| compound | zone-centre LO phonon [meV], experimental |
|---|---|
| CdSe (bulk) | 26.1 |
| GaN (P63mc, wurtzite, A1 and E1 (nearly equal), approximate) | 92 |
| CdTe (bulk) | 21.1 |
| AgCl (4.2 K) | 23 |
| AlN (P63mc, wurtzite) | 112.8 |
| Ge (300 K) | 37 |
| CdSe (4.2 K) | 26.3 |
| KBr | 21 |
| Ga0.7In0.3Sb (polycrystal, 300 K) | 28.5 |
| CdTe (300 K) | 21.2 |
| GaN (film, hexagonal, homoepitaxial layer) | 92.3 |
| LiH | 140 |
| ZnTe (zincblende, 4 K) | 25.5 |
| InSb (4 to 77 K) | 24.2 |
| GaN (P63mc, wurtzite) | 92.4 |
| Ga0.38In0.62As (film, InAs-like mode, 300 K) | 29 |
| GaP (573 K) | 49.2 |
| Si | 64.35 |
| GaP (298 K) | 51 |
| ZnTe | 26 |
| GaAs (Cu-doped, from LO replica spacing of bound-exciton line, 2 K) | 36 |
| GaSb (polycrystal, 300 K) | 29.4 |
| CuBr (F-43m, zincblende, 4 K) | 20.7 |